MgO (for Mg-O) | measured | bond length 2.105 Å
BaS (for Ba-S) | measured | bond length 3.193 Å
TmBa2Cu3O7 (Pmmm, orthorhombic, Ba-O(1) bond, for Ba-O) | measured | bond length 2.748 Å
Ca3Al2Si3O12 (Ia-3d, garnet, X site, longer of two sets of four, for Ca-O) | measured | bond length 2.49 Å
Er2(Pt(CN)4)3(H2O)21 (intra-chain Pt-Pt stacking distance, for Pt-Pt) | measured | bond length 3.174 Å
AuCu3 (Pm-3m, AuCu3 type, for Au-Cu) | measured | bond length 2.65 Å
Cs2Re2Br8 (Pbca, Br(4) site, for Re-Br) | measured | bond length 2.485 Å
Na3KAl4Si4O16 (nepheline, eight-fold coordinated site, for Na-O) | measured | bond length 2.65 Å
Ca (Fm-3m, fcc, for Ca-Ca) | measured | bond length 3.92 Å
Fe (α, bcc, for Fe-Fe) | measured | bond length 2.481 Å
CeP (Fm-3m, NaCl type (B1), for Ce-P) | measured | bond length 2.95 Å
KBaFe2(PO4)3 (P213, powder, langbeinite type, Fe(1)-O(1), for Fe-O, 4.2 K) | measured | bond length 1.964 Å
Ba3Ge4C2 (within [Ge4]4- units, for Ge-Ge) | measured | bond length 2.517 Å
ZnF2 (shorter of two distances, for Zn-F) | measured | bond length 1.99 Å
MnO2 (γ, ramsdellite, shortest of several Mn-O distances, for Mn-O) | measured | bond length 1.85 Å
K3W2Cl9 (P63/m, shorter of two W-Cl distances, for W-Cl) | measured | bond length 2.4 Å
CuI (F-43m, zincblende, for Cu-I, 298 K) | measured | bond length 2.62 Å
FeOCl (Pmmn, for Fe-Cl) | measured | bond length 2.368 Å
NH4Co(NH3)2(NO2)4 (to ammine nitrogen, trans-diammine, for Co-N) | measured | bond length 2 Å
CaCu2.3Mn4.7O12 (Im-3, perovskite-related, cubic Im3, nominally CaCu3Mn4O12, composition from neutron refinement, for Ca-O) | measured | bond length 2.563 Å
Y2O3 (Ia-3, Y(1) site, 6-coordinated, for Y-O) | measured | bond length 2.288 Å
Si (diamond, for Si-Si, 298 K) | measured | bond length 2.353 Å
Cd2P6O17 (mean over all PO4 tetrahedra, for P-O) | measured | bond length 1.529 Å
SnMo6S8 (R-3, rhombohedral, shortest intracluster distance, within Mo3 triangle, for Mo-Mo) | measured | bond length 2.688 Å